Laboratory data

[measured] Au (0 K): density = 19 g/cm³
[measured] Fe (whisker, given as specific gravity, 298 K): density = 7.8 g/cm³
[measured] Gd (293 K): density = 7.9 g/cm³
[measured] Na2Mg3Al2Si8O22(OH)2 (C2/m, glaucophane II): density = 3 g/cm³
[measured] Ti2TlC: density = 8.6 g/cm³
[measured] Na2FeNO(CN)5(H2O)2: density = 1.7 g/cm³
[measured] Ga2O3 (β): density = 5.9 g/cm³
[measured] CoSO4(H2O)7 (monoclinic, 298 K): density = 1.9 g/cm³
[measured] CsRh(SO4)2(H2O)12 (orange crystals, 293 K): density = 2.2 g/cm³
[measured] PuO: density = 14 g/cm³
[measured] ZrC (Fm-3m, cubic, NaCl-type, X-ray density): density = 6.5 g/cm³
[measured] Fe (pure, electrolytic, 288 K): density = 7.9 g/cm³